compound, source, bulk modulus [GPa]
Mn2O3, measured, 169.1
"Ca0.591Na0.409Mg0.591Al0.409Si2O6 (omphacite, adiabatic, Voigt-Reuss-Hill average from single-crystal stiffnesses, hydrous, about 710 ppm water)", measured, 125
"KBr (Fm-3m, rock salt, adiabatic, from single-crystal constants, 293 K)", measured, 14.74
GaSb (4-coordinate), measured, 56.1
"CsCl (adiabatic, from single-crystal elastic constants, 298 K)", measured, 18.2
"MgSiO3 (perovskite, adiabatic, aggregate average)", measured, 264
"V (isothermal, pressure derivative fixed from ultrasonics)", measured, 154
"KI (adiabatic, from single-crystal elastic constants, 298 K)", measured, 11.6
"RbI (adiabatic, 298 K)", measured, 11.1
"Ti2O3 (R-3c, α-Al2O3 type, adiabatic, Hill average of single-crystal constants, 300 K)", measured, 207.29
"Ba (Im-3m, bcc, adiabatic)", measured, 9.575
Cd, measured, 43
Nb, measured, 174
"NbC (Fm-3m, NaCl type)", measured, 311
Y, measured, 40.7
GaSb, measured, 56.3
H2O (ice), measured, 9.097
Fe (bcc), measured, 169.8
"AgMg (beta', 300 K)", measured, 65.5
HgTe, measured, 42.3
Pb (298 K), measured, 41.19
"NaAlSi3O8 (albite, adiabatic, Voigt-Reuss-Hill average, 298 K)", measured, 56.9
"Be4B (ceramic, contains BeO and BeB2 impurities and some porosity)", measured, 132
"NaBr (Fm-3m, rocksalt, low-temperature limit)", measured, 22.6